## Gd0.5Er0.5Cr0.6Mn0.4O3 (ceramic, orthorhombic perovskite, 298 K)
Measured results
unit cell: a = 5.607 Å, b = 7.518 Å, c = 5.274 Å

## Ni41Co9Mn31.5Ga18.5 (I4/mmm, polycrystal, D0_22 martensite, 298 K)
Measured results
unit cell: a = 3.879 Å, c = 6.625 Å